Values from experiment

Experiments find that CdTe (cubic (Td), light holes) has a hole mass of 0.13 m_e.
Experiments find that PbSe (density-of-states) has a hole mass of 0.34 m_e.
Experiment gives InP (F-43m, zincblende, 300 K) a hole mass of 0.5 m_e.
Experiments find that InP (p-type, cyclotron mass, B along [111], heavy holes, 110 K) has a hole mass of 0.6 m_e.